Reported measurements

| compound | resistivity [μΩ cm], lab-measured |
|---|---|
| Mg (conductivity, high purity, 300 K) | 4.44 |